In the laboratory, Mg0.75Mn0.25Fe2O4 (Fd-3m, spinel, quenched from 1673 K) shows a unit cell of a = 8.424 Å. In the laboratory, Co64V15Si21 (Fm-3m, powder, L2_1, 298 K) shows a unit cell of a = 5.627 Å. In the laboratory, MgSO3(H2O)3 shows a unit cell of a = 9.39 Å, b = 9.584 Å, c = 5.523 Å. According to lab measurements, NiHg2 (PtHg2 type) has a unit cell of a = 4.56 Å, c = 2.83 Å. According to lab measurements, FeS2 (cP12) has a unit cell of a = 5.4 Å. According to lab measurements, Fe2O3 (R-3c, powder, hematite, natural sample) has a unit cell of a = 5.038 Å. According to lab measurements, Sb2Se3 has a unit cell of a = 11.62 Å, b = 11.77 Å, c = 3.962 Å. In the laboratory, Ca2SiO4 (β) shows a unit cell of a = 5.502 Å, b = 6.745 Å, c = 9.297 Å.